BaTe (6-coordinated) | experimental | bulk modulus 29.4 GPa
Mo2C | experimental | bulk modulus 307 GPa
Mg2SiO4 (wadsleyite (β)) | experimental | bulk modulus 160 GPa
GdSr2RuCu2O8 (tetragonal, Birch-Murnaghan fit to 32 GPa, B0' = 8.5) | experimental | bulk modulus 147 GPa